- CdTe (n-type; average where reported values spread, with In, 300 K): Schottky barrier for electrons (experimental) 0.69 eV
- SiC (P63mc, (0001) face, 6H, n-type, 15 A Cu as deposited, with Cu, 298 K): Schottky barrier for electrons (experimental) 0.6 eV
- Si ((111) face, Si(111)(root3 x root3)R30-Pb interface structure, with Pb): Schottky barrier for electrons (experimental) 0.93 eV
- Si (thick diode, with ErSi2): Schottky barrier for electrons (experimental) 0.39 eV
- GaN (with TiN): Schottky barrier for electrons (experimental) 0.61 eV
- GaSb (with Au, 300 K): Schottky barrier for electrons (experimental) 0.6 eV
- Si (with PtSi): Schottky barrier for electrons (experimental) 0.87 eV
- CdS (vacuum cleaved, with Cu, 300 K): Schottky barrier for electrons (experimental) 0.35 eV
- SrBi2Ta2O9 (film, PECVD film on Pt/SiO2/Si, with Pt): Schottky barrier for electrons (experimental) 0.8 eV
- ZrO2 (film, passive or anodic film on its parent metal, in electrolyte, with Zr): Schottky barrier for electrons (experimental) 1.8 eV
- SiC (P63mc, film, (0001) face, 4H, n-type, as deposited, with Ni): Schottky barrier for electrons (experimental) 1.45 eV
- GaAs (sputtered contact, with TiW): Schottky barrier for electrons (experimental) 0.78 eV
- Ga2O3 (C2/m, β, Si-doped layer, ideality factor 1.07, with Ni): Schottky barrier for electrons (experimental) 1.3 eV
- SiC (P63mc, 4H, n-type, before anneal, Ti/Au/Pt/Ti multilayer contact, with Ti): Schottky barrier for electrons (experimental) 1.17 eV
- GaAs (n-type, wet etched surface, mean of distribution, with Au, 298 K): Schottky barrier for electrons (experimental) 0.86 eV
- Al0.09Ga0.91N (film, Ni/Au contact, as-deposited, apparent zero-bias barrier, non-ideal diode, with Ni): Schottky barrier for electrons (experimental) 0.833 eV
- SiO2 (amorphous, film, relative to Al barrier set at 3.2 eV, with Au): Schottky barrier for electrons (experimental) 4.1 eV
- SiC (P63mc, (0001) face, 6H, n-type, Si-face, contact annealed at 600 C, with Ni): Schottky barrier for electrons (experimental) 1.39 eV
- GaN (2.9e+17 carriers per cm³, neutron-irradiated 20 h (DEN area), Ge-transmutation-doped n-type, at 1 MHz, with Pt): Schottky barrier for electrons (experimental) 0.845 eV
- GaAs ((-1-1-1) face, n-type, CE surface, with Au, 300 K): Schottky barrier for electrons (experimental) 0.89 eV
- CdS (vacuum-cleaved surface, with Ag, 298 K): Schottky barrier for electrons (experimental) 0.56 eV
- Si (n-type, with Co): Schottky barrier for electrons (experimental) 0.61 eV
- GaAs (n-type, with Mg): Schottky barrier for electrons (experimental) 0.66 eV
- GaP (n-type, chemically etched surface, with Ni, 300 K): Schottky barrier for electrons (experimental) 1.17 eV
- GaP ((100) face, n-type, chemically etched, heated to 120 C in vacuum before metallisation, with Au, 300 K): Schottky barrier for electrons (experimental) 1.31 eV
- GaN (film, n-type, MOVPE epilayer, with Ni): Schottky barrier for electrons (experimental) 0.95 eV
- GaAs ((100) face, n-type, CE surface, with Au, 300 K): Schottky barrier for electrons (experimental) 0.89 eV
- Si (chemically prepared surface, with Au, 300 K): Schottky barrier for electrons (experimental) 0.8 eV
- CdS (chemically prepared surface, with Cu, 298 K): Schottky barrier for electrons (experimental) 0.41 eV
- CuInS2 (ideality factor 1.25, with Au): Schottky barrier for electrons (experimental) 0.85 eV
- SrTiO3 ((001) face, Nb-doped substrate, epitaxial 7-11 unit cell film, engineered interface with 1 unit cell SrMnO3 inserted, with La0.67Sr0.33MnO3): Schottky barrier for electrons (experimental) 1.06 eV
- Al2O3 (film, barrier 1 of asymmetric Al-Al2O3-Al tunnel junction, gaseous anodized oxide, with Al): Schottky barrier for electrons (experimental) 1.6 eV